Values from experiment

| compound | linear thermal expansion coefficient [10⁻⁶/K], measured |
|---|---|
| Si3N4 (β, derivative of quadratic fit to lattice parameters, along c, 293 K) | 1.955 |